{"formula": "AgCl (Fm-3m)", "source": "experimental", "heat capacity [J/(mol K)]": 51}
{"formula": "B2O3 (amorphous, 298.15 K)", "source": "experimental", "heat capacity [J/(mol K)]": 62}
{"formula": "S (yellow, 293 K)", "source": "experimental", "heat capacity [J/(mol K)]": 24}
{"formula": "NiTi (298 K)", "source": "experimental", "heat capacity [J/(mol K)]": 47}
{"formula": "UN (300 K)", "source": "experimental", "heat capacity [J/(mol K)]": 48}
{"formula": "HgI2 (red, 298 K)", "source": "experimental", "heat capacity [J/(mol K)]": 78}
{"formula": "P (red, V, 298 K)", "source": "experimental", "heat capacity [J/(mol K)]": 21}
{"formula": "Ti (hcp)", "source": "experimental", "heat capacity [J/(mol K)]": 26}
{"formula": "CaCO3 (R-3c, calcite, mean over range, 273 to 323 K)", "source": "experimental", "heat capacity [J/(mol K)]": 79}
{"formula": "CuBr2 (298 K)", "source": "experimental", "heat capacity [J/(mol K)]": 76}
{"formula": "Be (mean over temperature range, 273 to 373 K)", "source": "experimental", "heat capacity [J/(mol K)]": 16}
{"formula": "LiBr (298 K)", "source": "experimental", "heat capacity [J/(mol K)]": 50}
{"formula": "Sn (298 K)", "source": "experimental", "heat capacity [J/(mol K)]": 27}
{"formula": "PbMoO4 (wulfenite, 282 to 322 K)", "source": "experimental", "heat capacity [J/(mol K)]": 127}
{"formula": "Al (Fm-3m, fcc (A1), 298 K)", "source": "experimental", "heat capacity [J/(mol K)]": 24}
{"formula": "CaFeSi2O6 (C2/c, hedenbergite, 298 K)", "source": "experimental", "heat capacity [J/(mol K)]": 175}
{"formula": "Ir (mean over the temperature range, 273 to 373 K)", "source": "experimental", "heat capacity [J/(mol K)]": 26}
{"formula": "H2O (ice, 268 K)", "source": "experimental", "heat capacity [J/(mol K)]": 38}
{"formula": "Cr (273 K)", "source": "experimental", "heat capacity [J/(mol K)]": 23}
{"formula": "BeO (ceramic, pressed, 298 K)", "source": "experimental", "heat capacity [J/(mol K)]": 26}
{"formula": "RbBr (298 K)", "source": "experimental", "heat capacity [J/(mol K)]": 53}
{"formula": "As", "source": "experimental", "heat capacity [J/(mol K)]": 25}
{"formula": "BaSO4 (barytes, mean over range, 273 to 373 K)", "source": "experimental", "heat capacity [J/(mol K)]": 107}
{"formula": "Cu", "source": "experimental", "heat capacity [J/(mol K)]": 25}